Consider Y2O3, which has a bandgap of 5.6 eV. For TeY, the bandgap is zero. YZn has no bandgap: it is a metal. The bandgap of YB2C2 is 0 eV, as it is metallic.